Q: What density has been measured for Cu (fcc)?
A: 8.94 g/cm³.

Q: What density has been measured for AlPO4 (hexagonal, calculated from X-ray cell, 593 K)?
A: 2.157 g/cm³.

Task: give the experimental result for GeO2 (amorphous, glass).
Answer: density 3.65 g/cm³

Q: What density has been measured for CsI (Na- or Tl-doped, specific gravity)?
A: 4.51 g/cm³.

Q: What density has been measured for Tl (given as specific gravity)?
A: 11.9 g/cm³.

Task: give the experimental result for H4Fe(CN)6.
Answer: density 1.54 g/cm³

Q: What density has been measured for MnFe2O4 (Fd-3m, spinel, 293 K)?
A: 5 g/cm³.

Q: What density has been measured for TiO2 (Pbca, brookite, specific gravity)?
A: 4.1 g/cm³.